When ZnS (P63mc, wurtzite, 298 K) is measured, the formation enthalpy is -190 kJ/mol.
Researchers measured KF and found that its formation enthalpy is -567.2 kJ/mol.
Researchers measured CaSO4(H2O)2 (monoclinic) and found that its formation enthalpy is -2023 kJ/mol.
Researchers measured Mn(OH)2 (298 K) and found that its formation enthalpy is -695 kJ/mol.
When CoCl2 (298.15 K) is measured, the formation enthalpy is -312.05 kJ/mol.
Researchers measured Ca3Fe2Si3O12 (andradite, 298 K) and found that its formation enthalpy is -5775 kJ/mol.
When P (amorphous, red, relative to white phosphorus, 298 K) is measured, the formation enthalpy is -7.5 kJ/mol.
When FeS (298 K) is measured, the formation enthalpy is -96.2 kJ/mol.